Values from experiment

composition & method & superconducting temperature [K] \\
\hline
Mo (amorphous, film) & experiment & 8.8 \\
NbN (Fm-3m, B1 (NaCl), maximum reported, may be off-stoichiometric) & experiment & 17 \\
La1.9Ba0.1CuO4 (transition midpoint; nominal O4) & experiment & 27 \\
YBa2Cu3O7 (approximate, nominal composition, oxygen content 7-y, hole-doped) & experiment & 90 \\
La (β (fcc)) & experiment & 6.3 \\
Al (film, maximum reported for thin films) & experiment & 5.8 \\
Ru0.05Ti0.95 & experiment & 2.5 \\
RbC8 (graphite intercalation compound) & experiment & 0.03 \\
HgCa2Ba2Cu3O8 (nominal oxygen content, optimum Tc) & experiment & 133 \\
V3Ga (Pm-3n, A15) & experiment & 15 \\
Tl2Ba2CaCu2O8 (2212, nominal composition) & experiment & 100 \\
CeOs2 (P63/mmc, C14) & experiment & 1.1 \\
HgBa2Ca2Cu3O8 (zero pressure) & experiment & 133 \\
ErRh4B4 (upper transition, normal again below 0.93 K) & experiment & 8.7 \\
Y0.5Nd0.5SrBaCu3O6.94 (polycrystal, orthorhombic perovskite, argon-heated then oxygen-annealed) & experiment & 81 \\
KC8 (stage-1 graphite intercalation compound) & experiment & 0.15 \\